compound & method & unit cell \\
\hline
SiO2 (P3121, α-quartz) & experiment & a = 4.91 Å, c = 5.41 Å \\
NbC & experiment & a = 4.466 Å \\
Ho2Ni15B6 (Ho2Ni15B6 type) & experiment & a = 14.223 Å, b = 10.672 Å, c = 9.582 Å \\
BeCu (γ cP2) & experiment & a = 2.71 Å \\
Sr9Mg(PO3OH)(PO4)6 (R3c, strontiowhitlockite, natural mineral with some Ca, Ba, Mn, Fe) & experiment & a = 10.644 Å, c = 39.54 Å \\
CrSe (α hP4) & experiment & a = 3.69 Å \\
YAlO3 (P63/mmc, hexagonal) & experiment & a = 3.678 Å, c = 10.52 Å \\
WO3 (triclinic) & experiment & a = 7.304 Å, b = 7.514 Å, c = 3.844 Å \\